As measured, W2B (tetragonal) is found to have a microindentation hardness of 2420 kgf/mm².

As measured, CuGaSe2 (10 and 20 g loads) is found to have a microindentation hardness of 197 kgf/mm².

Cr3Si2 (tetragonal) was studied experimentally, and its microindentation hardness equals 1280 kgf/mm².

BaB6 (cubic) was studied experimentally, and its microindentation hardness equals 3000 kgf/mm².

As measured, SiB6 is found to have a microindentation hardness of 2300 kgf/mm².

CeS (cubic) was studied experimentally, and its microindentation hardness equals 683 kgf/mm².

As measured, Cu2O is found to have a microindentation hardness of 232 kgf/mm².

As measured, BaB2O4 ((100) face, approximate, as-grown face) is found to have a microindentation hardness of 750 kgf/mm².

ZrN (Fm-3m, B1, 30 g load) was studied experimentally, and its microindentation hardness equals 1988 kgf/mm².

As measured, Mn3O4 (hausmannite, natural mineral, mean value) is found to have a microindentation hardness of 587 kgf/mm².

ThO2 was studied experimentally, and its microindentation hardness equals 945 kgf/mm².

As measured, WSi2 (tetragonal) is found to have a microindentation hardness of 1090 kgf/mm².

As measured, B4C is found to have a microindentation hardness of 4950 kgf/mm².

As measured, CrSi2 (hexagonal, approximate) is found to have a microindentation hardness of 1000 kgf/mm².

As measured, ZrSi2 (Cmcm, C49, 50 g load) is found to have a microindentation hardness of 1060 kgf/mm².

HfC (50-100 g load) was studied experimentally, and its microindentation hardness equals 2300 kgf/mm².

As measured, Th2S3 (ceramic, sintered and annealed, 20 g load) is found to have a microindentation hardness of 227 kgf/mm².

C0.75H0.25 (amorphous, film, a-C:H, rf-PECVD) was studied experimentally, and its microindentation hardness equals 2200 kgf/mm².

As measured, VC (cubic) is found to have a microindentation hardness of 2090 kgf/mm².

As measured, Al0.945Mg0.055 (polycrystal, α solid solution, 50 g load) is found to have a microindentation hardness of 60 kgf/mm².

As measured, NbP (β-NbP) is found to have a microindentation hardness of 599 kgf/mm².

As measured, Sn (β, cast, high purity) is found to have a microindentation hardness of 3.9 kgf/mm².

As measured, Sc (P63/mmc, hcp (α), 298 K) is found to have a microindentation hardness of 50 kgf/mm².

As measured, In4SbTe3 (rock-salt, main phase of zone-levelled ingot, about 3% second phase) is found to have a microindentation hardness of 120 kgf/mm².

Cr3Si (cubic) was studied experimentally, and its microindentation hardness equals 1005 kgf/mm².

Cr3C2 was studied experimentally, and its microindentation hardness equals 2280 kgf/mm².

As measured, Al (load 20 g, most frequent value) is found to have a microindentation hardness of 24.4 kgf/mm².

SiC (50 g load) was studied experimentally, and its microindentation hardness equals 3500 kgf/mm².

As measured, VC (Fm-3m, B1) is found to have a microindentation hardness of 2900 kgf/mm².

As measured, TiC (50 gf load) is found to have a microindentation hardness of 3200 kgf/mm².

As measured, TaN (Fm-3m, δ, NaCl type) is found to have a microindentation hardness of 3200 kgf/mm².

As measured, Mn2SiO4 (tephroite, phase in steel inclusions) is found to have a microindentation hardness of 950 kgf/mm².